CuGa0.75In0.25Se2
Energy gap: 1.46 eV

HgGaInS4
Energy gap: 2.41 eV